{"formula": "Na (100 K)", "source": "measured", "resistivity [μΩ cm]": 1.158}
{"formula": "Ag0.990Pd0.010 (99 wt% Ag, 350 K)", "source": "measured", "resistivity [μΩ cm]": 2.35}
{"formula": "Al (annealed, 293 K)", "source": "measured", "resistivity [μΩ cm]": 2.65}
{"formula": "NbN0.87 (77 K)", "source": "measured", "resistivity [μΩ cm]": 60.8}
{"formula": "Fe0.717Al0.283 (16 wt% Al, 298 K)", "source": "measured", "resistivity [μΩ cm]": 145}
{"formula": "Zn (electrical conductivity)", "source": "measured", "resistivity [μΩ cm]": 6.06}
{"formula": "Fe (high purity)", "source": "measured", "resistivity [μΩ cm]": 10}
{"formula": "Mo (773 K)", "source": "measured", "resistivity [μΩ cm]": 18}